As measured, CaMoO4 (tetragonal, 298 K) is found to have a standard entropy of 123 J/(mol K).
As measured, Th (298 K) is found to have a standard entropy of 52 J/(mol K).
As measured, MnO2 (P42/mnm, pyrolusite, 298 K) is found to have a standard entropy of 53 J/(mol K).
UO2Cl2 was studied experimentally, and its standard entropy equals 151 J/(mol K).
AlPO4 (298 K) was studied experimentally, and its standard entropy equals 91 J/(mol K).
Cu2S (chalcocite, 298.15 K) was studied experimentally, and its standard entropy equals 121 J/(mol K).
NH4Cl (β, 298 K) was studied experimentally, and its standard entropy equals 95 J/(mol K).
As measured, Cs (298.15 K) is found to have a standard entropy of 83 J/(mol K).
As measured, MgSO4(H2O)1 (298 K) is found to have a standard entropy of 126 J/(mol K).
As measured, BiI3 (hexagonal, 298 K) is found to have a standard entropy of 234 J/(mol K).
V5O9 (298 K) was studied experimentally, and its standard entropy equals 259 J/(mol K).
VO (cubic, 298 K) was studied experimentally, and its standard entropy equals 39 J/(mol K).
As measured, B10H14 (298 K) is found to have a standard entropy of 177 J/(mol K).
As measured, MgTiO3 (geikelite, 298.15 K) is found to have a standard entropy of 75 J/(mol K).
As measured, CF0.597 ((C2F)n-type graphite fluoride, 298 K) is found to have a standard entropy of 15 J/(mol K).
Li3N (298 K) was studied experimentally, and its standard entropy equals 63 J/(mol K).
MnWO4 (P2/c, hübnerite, 298.15 K) was studied experimentally, and its standard entropy equals 141 J/(mol K).
Fe0.947O (wustite, 298.15 K) was studied experimentally, and its standard entropy equals 58 J/(mol K).
UO3 (hexagonal, 298 K) was studied experimentally, and its standard entropy equals 99 J/(mol K).
Mg2Al4Si5O18 (298 K) was studied experimentally, and its standard entropy equals 407 J/(mol K).
EuSe (298 K) was studied experimentally, and its standard entropy equals 100 J/(mol K).
InI3 (monoclinic, 298 K) was studied experimentally, and its standard entropy equals 203 J/(mol K).
As measured, Co(OH)2 (298 K) is found to have a standard entropy of 79 J/(mol K).
As measured, Bi (trigonal, 298 K) is found to have a standard entropy of 57 J/(mol K).